Experimental results

compound	static permittivity (lab-measured)
SiO2 (quartz, at 0.5 THz, in the basal plane)	4.44
KTiOAsO4 (orthorhombic, eps11, unclamped, along a)	12
UO2 (at 300 kHz, 298 K)	24
LiNbO3 (film, <0001> textured polycrystalline film, 0.60 um, sputtered in Ar+O2 on Si, along c, 293 K)	29
Ca0.4Li0.3Nd0.3TiO3 (ceramic, perovskite, microwave frequency)	113
Li3NbO4 (ceramic, at microwave frequency, sintered at 930 °C for 2 h)	15.8
ZrO2 (bulk material)	22
Bi1.92Ca0.08Zn0.64Nb1.36O7 (ceramic, microwave frequency)	76
LiF (dc, 298 K)	9
CaTi0.6Mg0.1333Nb0.2667O3 (ceramic, microwave frequency)	63
Ta2O5 (film, β, MOSD film on Pt, thicker than 51 nm, O2 annealed at 700 C)	51
Al2O3 (nominal value for microwave substrate)	9.9
BaTiO3 (tetragonal perovskite, clamped, along c)	100
Zn2SiO4 (ceramic, willemite, millimetre-wave frequency)	6.6
HfO2 (film, cubic, Al-doped)	40
BaTiO3 (tetragonal, along polar axis, 300 K)	150
Ba(Zr0.05Zn0.32Ta0.63)O3 (ceramic, microwave frequency)	30
BaTiO3 (at 1 kHz, approximate)	1200
MgWO4 (eps22 component, 5-500 kHz, 298 K)	18
Ca(Eu0.5Ta0.5)O3 (ceramic, at microwave frequency)	27
CeO2 (Fm-3m, C1)	26
Ba4Nd9.3Ti18O54 (ceramic)	85
MnNb2O6 (5-500 kHz, along c, 298 K)	30.7
La5GaTi3O15 (ceramic, microwave)	36.2